- Bi0.95Gd0.05FeO3 (film, pseudo-cubic perovskite, polycrystalline film on Pt-buffered glass): nanoindentation hardness (experimental) 7.5 GPa
- Au (film, electrodeposit from sulfite bath with hardening additive, 298 K): nanoindentation hardness (experimental) 2.1 GPa
- Al29.1Cr30.8Nb11.2Si7.7Ti21.2N100 (Fm-3m, film, NaCl type fcc, deposited at -150 V bias): nanoindentation hardness (experimental) 36.7 GPa
- CoCrFeNiAl0.3Cu0.7Si0.1B0.6 (film, fcc, laser clad coating): nanoindentation hardness (experimental) 4.9 GPa
- ZnO (298 K): nanoindentation hardness (experimental) 5 GPa
- Bi3Se2Te (film, 200 nm PLD film grown at 6.5e-1 Torr He, nanocrystalline): nanoindentation hardness (experimental) 5.8 GPa
- SiO2 (amorphous, fused silica): nanoindentation hardness (experimental) 9.3 GPa
- Y2O3 (film, about 500 nm film on ZnS, deposited at 400 C): nanoindentation hardness (experimental) 8 GPa
- TiFe1.33Sb (polycrystal): nanoindentation hardness (experimental) 9.5 GPa
- Mo2N (film, fcc, sputtered film, 11 nm grains, 298 K): nanoindentation hardness (experimental) 26 GPa
- Ta (350.2 K): nanoindentation hardness (experimental) 1.28 GPa
- Cr (film): nanoindentation hardness (experimental) 6.7 GPa
- Si ((100) face, 50 nm peak indentation depth): nanoindentation hardness (experimental) 12 GPa
- Si ((100) face, nanoscale depth, 100-2000 uN loads, higher than bulk hardness, 298 K): nanoindentation hardness (experimental) 13.2 GPa
- Ti (polycrystal, 50 mN load): nanoindentation hardness (experimental) 2.85 GPa
- Al0.1CoCrFeNi: nanoindentation hardness (experimental) 1.83 GPa
- CrN (film, fcc, sputtered film about 2 um thick): nanoindentation hardness (experimental) 14.73 GPa
- Si ((111) face, at 100 uN load, virgin surface): nanoindentation hardness (experimental) 11.7 GPa
- NbC (50 mN load): nanoindentation hardness (experimental) 31.3 GPa
- Si ((111) face, virgin silicon, 100 uN load, about 7 nm indentation depth): nanoindentation hardness (experimental) 11.7 GPa
- ZnO (along c): nanoindentation hardness (experimental) 4.8 GPa
- Mg3Zn3Y2 (W phase, phase within cast Mg-Zn-Y-Mn alloy, 5 mN load): nanoindentation hardness (experimental) 1.66 GPa
- Ti2AlN (film, (001) face, single-crystal film on MgO(111)): nanoindentation hardness (experimental) 16.1 GPa
- GaN (film): nanoindentation hardness (experimental) 19.5 GPa